Reported measurements

Ru (shorter of two first-shell distances, 6 neighbours, for Ru-Ru) | experimental | bond length 2.64 Å
TiB2 (P6/mmm, C32, for Ti-B) | experimental | bond length 2.38 Å
Pd0.9Rh0.1 (Rh neighbours not distinguished from Pd, for Pd-Pd) | experimental | bond length 2.74 Å
NaNH4SO4(H2O)2 (P212121, lecontite, phase I, S-O(2), for S-O, 298 K) | experimental | bond length 1.492 Å
Co(BrO3)2(H2O)6 (Pa-3, for Br-O) | experimental | bond length 1.653 Å
Rb2Mo6S6 (P63/m, powder, Tl2Mo6Se6 type, shortest of the Mo-chalcogen distances, for Mo-S) | experimental | bond length 2.48 Å
Ce (Im-3m, δ (bcc, A2), for Ce-Ce, 1040 K) | experimental | bond length 3.553 Å
H2O (Fd-3m, ice Ic, for O-O, 110 K) | experimental | bond length 2.75 Å
ZnS (F-43m, zincblende, for Zn-S) | experimental | bond length 2.343 Å
Ge2Sb2Te5 (P-3m1, layered trigonal, across the van der Waals gap, for Te-Te) | experimental | bond length 3.75 Å
YMnO3 (hexagonal, apical Mn-O2, shortest, after strong-gravity treatment, for Mn-O, 298 K) | experimental | bond length 1.854 Å
Y0.4Pr0.6Ba2Cu3O7 (orthorhombic, Pr-O(3) bond, shared Y/Pr site, for Pr-O) | experimental | bond length 2.4273 Å